Measurements on TiRh3 (approximate, 300 K) yield a Vickers hardness of 220 kgf/mm². Measurements on Pt0.9480Ge0.0520 (polycrystal, solution treated and water quenched) yield a Vickers hardness of 265 kgf/mm². By experiment, one obtains for Cr2O3 (film, detonation-gun-sprayed coating, slight porosity, 0.2 kgf load) a Vickers hardness of 2082 kgf/mm². Measurements on Ag (mean for natural native silver) yield a Vickers hardness of 58 kgf/mm². By experiment, one obtains for PtFe (P4/mmm, tetraferroplatinum, natural mineral, 100 g load) a Vickers hardness of 384 kgf/mm². Measurements on Mo0.966W0.034 (77 K) yield a Vickers hardness of 405 kgf/mm². By experiment, one obtains for BeAlSiO4(OH) (P21/c, euclase) a Vickers hardness of 1310 kgf/mm². By experiment, one obtains for Fe2O3 (hematite, coarsely crystalline) a Vickers hardness of 1000 kgf/mm². Measurements on HfSi2 (HV 0.10 (100 gf load)) yield a Vickers hardness of 975 kgf/mm². By experiment, one obtains for TiC a Vickers hardness of 3500 kgf/mm². By experiment, one obtains for Bi2Sr2CaCu2O8 (Bi2212, maximum load 10 mN, in the basal plane) a Vickers hardness of 72 kgf/mm². By experiment, one obtains for WB (HV 0.05 (50 gf load)) a Vickers hardness of 3750 kgf/mm². Measurements on Mg3Si4O10(OH)2 (talc) yield a Vickers hardness of 40 kgf/mm². By experiment, one obtains for MoNbTaTiV (polycrystal, as cast, 298 K) a Vickers hardness of 443 kgf/mm². By experiment, one obtains for HfB2 (highest reported value, mostly sintered specimens) a Vickers hardness of 2800 kgf/mm². Measurements on Fe0.9194Rh0.0806 (188 K) yield a Vickers hardness of 183 kgf/mm². By experiment, one obtains for PtSn (P63/mmc, niggliite, 25 g load, natural mineral) a Vickers hardness of 590 kgf/mm². By experiment, one obtains for TaC (Fm-3m, NaCl type, microhardness) a Vickers hardness of 1800 kgf/mm². By experiment, one obtains for C (Fd-3m, diamond, load 50-1000 g) a Vickers hardness of 10000 kgf/mm². By experiment, one obtains for Cr3C2 (298 K) a Vickers hardness of 1300 kgf/mm². By experiment, one obtains for TiAl (alloy with 0.5% Cr) a Vickers hardness of 300 kgf/mm². By experiment, one obtains for Pt (annealed, pure) a Vickers hardness of 37 kgf/mm². Measurements on Au (polycrystal, pure, annealed, approximate) yield a Vickers hardness of 25 kgf/mm². By experiment, one obtains for Pt a Vickers hardness of 48 kgf/mm².